{"formula": "CdIn2Se4 (α, 300 K)", "source": "lab-measured", "electron mass [m_e]": 0.15}
{"formula": "AlAs ((100) minimum, transverse)", "source": "lab-measured", "electron mass [m_e]": 0.19}
{"formula": "PbSe (Fm-3m, rock-salt, L-point conduction band minimum, relative to <111>, transverse)", "source": "lab-measured", "electron mass [m_e]": 0.04}
{"formula": "SiC (15R, n-type, longitudinal)", "source": "lab-measured", "electron mass [m_e]": 0.53}
{"formula": "GaN (P63mc, wurtzite, direct gap minimum)", "source": "lab-measured", "electron mass [m_e]": 0.2}
{"formula": "GaN (P63mc, wurtzite)", "source": "lab-measured", "electron mass [m_e]": 0.236}
{"formula": "InSb (1.2e+19 carriers per cm³, n-type, degenerate, at the Fermi level)", "source": "lab-measured", "electron mass [m_e]": 0.084}
{"formula": "SnO2 (P42/mnm, rutile)", "source": "lab-measured", "electron mass [m_e]": 0.28}
{"formula": "Ge (high-purity n-type, above 77 K, transverse)", "source": "lab-measured", "electron mass [m_e]": 0.0823}
{"formula": "InSb (density-of-states)", "source": "lab-measured", "electron mass [m_e]": 0.015}
{"formula": "Ge (Fd-3m, diamond, approximately density-of-states)", "source": "lab-measured", "electron mass [m_e]": 0.22}
{"formula": "Ge (conductivity (optical) mass, from mt and ml)", "source": "lab-measured", "electron mass [m_e]": 0.12}